Measured properties

[measured] GdMn6Al6 (I4/mmm, ThMn12 type, for Gd): hyperfine field = 20.1 T
[measured] EuSe (antiferromagnetic state, for Eu): hyperfine field = 26.7 T
[measured] CoCr0.8Fe1.2O4 (Fd-3m, spinel, A site, approximate, for Fe, 300 K): hyperfine field = 40 T
[measured] La0.8Sr0.2Fe0.05Co0.95O3 (perovskite, single high-spin Fe3+ site; oxygen-deficient O3-d, for Fe, 4.2 K): hyperfine field = 47.3 T
[measured] TbMn6Sn5.4Ga0.6 (Sn-2e site, moments along c, for Sn, 12 K): hyperfine field = 13.64 T
[measured] Gd1.85Sr0.15Cu0.95Fe0.05O4 (polycrystal, T', D site (interstitial oxygen), for Fe, 15 K): hyperfine field = 49 T
[measured] Ni ((111) face, dilute 111In probe in topmost surface layer, not bulk, extrapolated to 0 K, for In, 0 K): hyperfine field = 6.7 T
[measured] Fe2O3 (R-3c, powder, hematite (α), in Fe2(SO4)3 decomposition product, 600 °C for 80 min, for Fe, 298 K): hyperfine field = 50.6 T
[measured] Gd3Co11B4 (4h site, for B, 4.2 K): hyperfine field = 6.8 T
[measured] Gd3Fe28Cr1 (Fe site type 2, for Fe, 4.2 K): hyperfine field = 33.8 T
[measured] BaCrFe11O19 (P63/mmc, magnetoplumbite, 4f1 site, for Fe, 298 K): hyperfine field = 48.1 T
[measured] Pr2Fe17 (R-3m, Th2Zn17 type, 18f site, second of two inequivalent sextets, for Fe, 225 K): hyperfine field = 19.8 T